Laboratory data

In the laboratory, Pb0.9Bi0.1 (for Pb) shows a diffusion prefactor D0 of 26 cm²/s.

In the laboratory, Ce (γ, for Ag, 853 to 968 K) shows a diffusion prefactor D0 of 0.25 cm²/s.

According to lab measurements, KBr (high-temperature intrinsic term of two-exponential fit, thermal annealing, for Na, 573 to 883 K) has a diffusion prefactor D0 of 7.3 cm²/s.

In the laboratory, Cu (polycrystal, for V, 995 to 1342 K) shows a diffusion prefactor D0 of 2.5 cm²/s.

In the laboratory, SiO2 (quartz, for Ti, along c) shows a diffusion prefactor D0 of 0.0007 cm²/s.

In the laboratory, CdS (for In, along c, 923 to 1203 K) shows a diffusion prefactor D0 of 60 cm²/s.

According to lab measurements, W (for Mo, 2273 to 2673 K) has a diffusion prefactor D0 of 0.05 cm²/s.

In the laboratory, Al (chemical diffusion, 0-0.215 at% Cu, for Cu, 778 to 908 K) shows a diffusion prefactor D0 of 0.29 cm²/s.

In the laboratory, Nb0.801Mo0.199 (for Nb) shows a diffusion prefactor D0 of 1400 cm²/s.

According to lab measurements, U (Cmcm, polycrystal, α, volume diffusion, alpha-phase range, for U) has a diffusion prefactor D0 of 0.00045 cm²/s.

According to lab measurements, Fe0.6Pd0.4 (polycrystal, for Pd, 1373 to 1523 K) has a diffusion prefactor D0 of 1.1 cm²/s.

According to lab measurements, Ta (above 273 K, for H) has a diffusion prefactor D0 of 0.00044 cm²/s.

According to lab measurements, Ti (polycrystal, β, first of two Arrhenius terms, for Fe, 1173 to 1873 K) has a diffusion prefactor D0 of 0.0078 cm²/s.

According to lab measurements, CuZn (β-brass, effective value, partly ordered, long-range order 0.55-0.78, for Cu, 654 to 715 K) has a diffusion prefactor D0 of 180 cm²/s.

According to lab measurements, Al0.469Li0.531 (polycrystal, for Li, 300 to 419 K) has a diffusion prefactor D0 of 2.58e-07 cm²/s.

In the laboratory, Cr (for V, 1595 to 2041 K) shows a diffusion prefactor D0 of 381 cm²/s.

In the laboratory, Co (β, for Co) shows a diffusion prefactor D0 of 0.5 cm²/s.

According to lab measurements, Co0.7Ni0.3 (polycrystal, ferromagnetic region, for Co, 1045 to 1172 K) has a diffusion prefactor D0 of 1.2 cm²/s.

According to lab measurements, Pd (Fm-3m, fcc, for H) has a diffusion prefactor D0 of 0.0061 cm²/s.

According to lab measurements, Cu (dilute tracer, for Ag) has a diffusion prefactor D0 of 0.63 cm²/s.

In the laboratory, MgO (for O, 1273 to 1423 K) shows a diffusion prefactor D0 of 4.3e-05 cm²/s.

According to lab measurements, Ag0.64Cd0.36 (polycrystal, for Cd, 803 to 1043 K) has a diffusion prefactor D0 of 0.13 cm²/s.

In the laboratory, Pu (Fm-3m, δ, for Pu, 594 to 715 K) shows a diffusion prefactor D0 of 0.052 cm²/s.

In the laboratory, Ta (bcc, above -20 C, small D concentration, for D) shows a diffusion prefactor D0 of 0.00046 cm²/s.